Reported measurements

compound & method & density [g/cm³] \\
\hline
Y (α, hcp) & experiment & 4.5 \\
CoPSe (Pa-3, pyrite type, high-pressure modification, 298 K) & experiment & 6.3 \\
SiB6 (ceramic, sintered) & experiment & 2.4 \\
Al (rolled, 273 K) & experiment & 2.7 \\
Al2Si2O5(OH)4 (nacrite) & experiment & 2.6 \\
Ca3Fe2(SiO4)3 (Ia-3d, garnet, specific gravity calculated from unit cell) & experiment & 3.9 \\
Se (gray) & experiment & 4.8 \\
GaP0.38As0.62 (293 K) & experiment & 4.9 \\